## Cu
Measured results
density: 9 g/cm³

## BaGe2P2 (P42mc)
Measured results
density: 4.6 g/cm³